Values from experiment

Task: give the experimental result for DySb (Fm-3m, NaCl type).
Answer: magnetic order antiferromagnetic

Task: give the experimental result for Ba0.67Sr0.33LaMnTiO6.
Answer: magnetic order ferromagnetic